## Mg2SiO4 (α, adiabatic, 298 K)
Measured results
bulk modulus: 128.8 GPa

## Gd (P63/mmc, α, close-packed hexagonal, 300 K)
Measured results
bulk modulus: 37.9 GPa

## Zn
Measured results
bulk modulus: 58.38 GPa

## Au (isothermal, reduced from shock-wave data, 300 K)
Measured results
bulk modulus: 167.5 GPa

## Re (polycrystal, 298 K)
Measured results
bulk modulus: 365 GPa

## FeSe2 (Pnnm, marcasite type (ferroselite), third-order Birch-Murnaghan fit, pressure derivative fixed at 4.6, 298 K)
Measured results
bulk modulus: 114.1 GPa

## Sr
Measured results
bulk modulus: 12 GPa

## Cu0.9585Ga0.0415
Measured results
bulk modulus: 135.7 GPa

## PbS (polycrystal, cubic, isotropic average from single-crystal data, 293 K)
Measured results
bulk modulus: 62 GPa

## Al2O3 (R-3c, corundum, isothermal, 1300 K)
Measured results
bulk modulus: 220.9 GPa

## PbTe (polycrystal, cubic, 293 K)
Measured results
bulk modulus: 41 GPa

## Co2SiO4 (Fd-3m, powder, γ, spinel, isothermal, assumed K' = 4.0)
Measured results
bulk modulus: 206 GPa

## Al2SiO5 (kyanite, 300 K)
Measured results
bulk modulus: 184 GPa

## Mg2SiO4 (Pnma, forsterite)
Measured results
bulk modulus: 122.6 GPa

## Sb (298 K)
Measured results
bulk modulus: 42 GPa

## Ge
Measured results
bulk modulus: 77.8 GPa